Measured properties

| composition | optical gap [eV], experimental |
|---|---|
| SiO0.147 (amorphous, film, hydrogenated, boron-doped, O/Si ratio from XPS, Tauc plot) | 1.78 |
| MoO3 (film, as-deposited CVD film on glass, mixed amorphous and crystalline, spectroscopic ellipsometry) | 2.51 |
| SiC (F-43m, 3C, excitonic gap, wavelength modulated absorption, 1.4 K) | 2.39 |
| TiO2 (approximate one-photon absorption edge) | 2.9 |
| Cs2Hg6S7 (powder, tetragonal, Kubelka-Munk absorption edge, approximate, diffuse reflectance, 298 K) | 1.65 |
| TiO2 (P42/mnm, rutile, direct Tauc plot, undoped, Tauc plot) | 3.03 |
| As2Se3 (amorphous, film, 250 nm film, Tauc-Lorentz fit, spectroscopic ellipsometry) | 1.75 |
| SnS (film, orthorhombic, SILAR film, particle size about 45 nm) | 1.63 |